Experimental results

In the laboratory, NdAlO3 (powder, Curie-Weiss fit below 325 K, for Nd) shows an effective paramagnetic moment of 3.6 μB.
According to lab measurements, Cr(NH3)2SO4 (for Cr, 295 K) has an effective paramagnetic moment of 4.7 μB.
According to lab measurements, TmRu2Ge2 (for Tm) has an effective paramagnetic moment of 7.1 μB.
In the laboratory, Sc2FeRu2.04Ir2.96B2 (fit 100-300 K, for Fe) shows an effective paramagnetic moment of 4.2 μB.
In the laboratory, GdMn6Sn6 (for Mn) shows an effective paramagnetic moment of 3.8 μB.
In the laboratory, TiCl3 (effective moment at 300 K, reduced by Ti-Ti interactions, for Ti, 300 K) shows an effective paramagnetic moment of 1.3 μB.
According to lab measurements, Ho0.8Gd0.2Al2 (average per rare-earth atom) has an effective paramagnetic moment of 10 μB.
In the laboratory, Mn2GeO4 (Pnma, orthorhombic, for Mn) shows an effective paramagnetic moment of 5.8 μB.
In the laboratory, Gd0.70Er0.30NiAl (average per rare-earth atom) shows an effective paramagnetic moment of 8.4 μB.
According to lab measurements, K3Fe(CN)6 (for Fe, 90 K) has an effective paramagnetic moment of 1.9 μB.
According to lab measurements, NdRu2Si2 (for Nd) has an effective paramagnetic moment of 3.6 μB.
In the laboratory, Ho2PdSi3 (for Ho) shows an effective paramagnetic moment of 11 μB.
According to lab measurements, CuAl2O4 (Fd-3m, spinel, quenched from 1173 K, for Cu) has an effective paramagnetic moment of 2.3 μB.
According to lab measurements, KMnF3 (from Curie-Weiss region, for Mn) has an effective paramagnetic moment of 6 μB.
In the laboratory, PrCo2B2 (for Pr) shows an effective paramagnetic moment of 3.7 μB.
In the laboratory, FeI2 (CdI2 type, for Fe, 295 K) shows an effective paramagnetic moment of 5.8 μB.